{"formula": "C (film, diamond, nanocrystalline CVD film)", "source": "measured", "zone-centre TO phonon [cm⁻¹]": 1332}
{"formula": "CsCl (Pm-3m, film, CsCl structure, 200 K)", "source": "measured", "zone-centre TO phonon [cm⁻¹]": 102}
{"formula": "AlAs", "source": "measured", "zone-centre TO phonon [cm⁻¹]": 360.9}
{"formula": "ZnO (P63mc, film, wurtzite, A1, single-layer nanocrystalline film)", "source": "measured", "zone-centre TO phonon [cm⁻¹]": 383.5}
{"formula": "InN (P63mc, wurtzite, E1, 300 K)", "source": "measured", "zone-centre TO phonon [cm⁻¹]": 476}
{"formula": "LiI (film, 298 K)", "source": "measured", "zone-centre TO phonon [cm⁻¹]": 142}
{"formula": "BaF2 (Fm-3m, fluorite, 298 K)", "source": "measured", "zone-centre TO phonon [cm⁻¹]": 189}
{"formula": "CdTe (F-43m, zincblende, approximate, fundamental infrared lattice vibration)", "source": "measured", "zone-centre TO phonon [cm⁻¹]": 141}
{"formula": "LiBr (low temperature)", "source": "measured", "zone-centre TO phonon [cm⁻¹]": 187}
{"formula": "RbI (Fm-3m, NaCl structure)", "source": "measured", "zone-centre TO phonon [cm⁻¹]": 75.9}
{"formula": "CdS (P63mc, wurtzite, A1, 77 K)", "source": "measured", "zone-centre TO phonon [cm⁻¹]": 228}
{"formula": "C (Fd-3m, diamond, approximate value, Raman shift)", "source": "measured", "zone-centre TO phonon [cm⁻¹]": 1333}
{"formula": "CaF2 (cubic, 298 K)", "source": "measured", "zone-centre TO phonon [cm⁻¹]": 261}
{"formula": "CdO (Fm-3m, cubic)", "source": "measured", "zone-centre TO phonon [cm⁻¹]": 262}
{"formula": "CdSe (P63mc, wurtzite, A1)", "source": "measured", "zone-centre TO phonon [cm⁻¹]": 164}
{"formula": "NaF (Fm-3m, film, NaCl structure, 90 K)", "source": "measured", "zone-centre TO phonon [cm⁻¹]": 260}